Table 7. Bandgap of some solids
Material	Eg (eV)
CrVO4	2.6
Cr2S3	0.9